The bandgap is 3.0 eV for BaCuSeF and 10.3 eV for LiYF4.